| Crystal | $E_g$ (eV) |
|---|---|
| Cu₂S (chalcocite) | 1.2 |
| Cu₂CdSnSe₄ | 0.94 |
| Cu0.75Ni0.25 | 0 |
| CuGe₂P₃ | 0.9 |